Laboratory data

As measured, Au (cubic, from specific gravity) is found to have a density of 19 g/cm³. As measured, Mn (alpha, 293 K) is found to have a density of 7.4 g/cm³. As measured, Ba(UO2)2(PO4)2(H2O)10 (uranocircite) is found to have a density of 3.5 g/cm³. MgF2 (P42/mnm, polycrystal, rutile) was studied experimentally, and its density equals 3.2 g/cm³.